compound & method & ionisation energy [eV] \\
\hline
CdSe (P63mc, wurtzite) & experiment & 6.5 \\
Xe (Fm-3m, fcc) & experiment & 9.8 \\
Cu3BiS3 (film, wittichenite, sputter-cleaned surface) & experiment & 5.18 \\
GaSb (photothreshold) & experiment & 4.71 \\
CdF2 (photoemission threshold, Ar-sputtered and annealed surface) & experiment & 11.7 \\
GaP (photothreshold) & experiment & 5.83 \\
GaAs ((110) face, cleaved surface) & experiment & 5.47 \\
GaAs (film, (001) face, c(2x8) reconstruction) & experiment & 5.55 \\